Laboratory data

- TlGaSe2 (293 K): density (measured) 6.3 g/cm³
- Ag0.809In0.142Cd0.049 (fcc, 298 K): density (measured) 10 g/cm³
- Co3Sn2S2 (rhombohedral, calculated from X-ray cell, 123 K): density (measured) 7.3 g/cm³
- HgS (alpha, 298 K): density (measured) 8.1 g/cm³
- MoB: density (measured) 8.7 g/cm³
- Au (fcc, 293 K): density (measured) 19 g/cm³
- W (polycrystal, drawn wire, annealed at 1525-2500 C): density (measured) 19 g/cm³
- PtP2 (Pa-3, 300 K): density (measured) 9.2 g/cm³
- CdGa2S4 (tetragonal chalcopyrite type, directly measured): density (measured) 3.9 g/cm³
- Ca(NO3)2(H2O)4 (P21/c, monoclinic, 298 K): density (measured) 1.9 g/cm³
- Ta (fibre, from specific gravity): density (measured) 17 g/cm³
- HgTlS2 (X-ray density): density (measured) 6.3 g/cm³
- Se (hexagonal chain): density (measured) 4.8 g/cm³
- Pd (given as specific gravity): density (measured) 12 g/cm³
- CaU6O19(H2O)11 (becquerelite): density (measured) 5.2 g/cm³
- EuCl2 (Pnma, PbCl2 type, 298 K): density (measured) 4.9 g/cm³